Band gap
- CeBe13: 0 eV
- Be0.6Zn0.4O: 5.01 eV